compound & method & magnetic order \\
\hline
CaMnO3 (G-type) & experiment & antiferromagnetic \\
EuFe4As12 (Im-3, filled skutterudite) & experiment & ferromagnetic \\
CuFe2O4 & experiment & ferrimagnetic \\
ErH2 & experiment & antiferromagnetic \\
K2CuF4 (orthorhombic distorted K2NiF4 type) & experiment & ferromagnetic \\
HgCr2Se4 (Fd-3m, spinel) & experiment & ferromagnetic \\
Co(NH4)2(SO4)2(H2O)6 (monoclinic) & experiment & antiferromagnetic \\
CoSO4 (Cmcm, α) & experiment & antiferromagnetic \\
TbAl2 (Fd-3m, C15) & experiment & ferromagnetic \\
CoO (fcc magnetic ion lattice) & experiment & antiferromagnetic \\
NiF2 (canted, weak net moment) & experiment & antiferromagnetic \\
FePt3 (atomically disordered) & experiment & ferromagnetic \\
Fe3P (crystalline) & experiment & ferromagnetic \\
Gd3C (298 K) & experiment & ferromagnetic \\
Nd0.25La0.25Ca0.5MnO3 (reentrant ferromagnetic metallic state on cooling) & experiment & ferromagnetic \\
BiFeO3 (R3c, rhombohedrally distorted perovskite, G-type with long-range cycloidal modulation) & experiment & antiferromagnetic \\